Measured properties

## Co3(AsO4)2(H2O)8 (erythrite, from crystal morphology, acute-angle setting)
Experimental results
monoclinic angle β: 75 °

## Nb17O42F (monoclinic)
Experimental results
monoclinic angle β: 116.2 °

## Fe7Si8O22(OH)2 (grunerite)
Experimental results
monoclinic angle β: 101.9 °

## Nd2O3 (monoclinic high-temperature modification)
Experimental results
monoclinic angle β: 100.45 °

## Ag2Te (β, monoclinic)
Experimental results
monoclinic angle β: 113.7 °

## Ni4B3 (monoclinic)
Experimental results
monoclinic angle β: 103.3 °

## K2Zn(H2O)6(SO4)2
Experimental results
monoclinic angle β: 104.8 °

## Pb2Cu(AsO4)(CrO4)(OH) (fornacite, P21/c setting)
Experimental results
monoclinic angle β: 110.4 °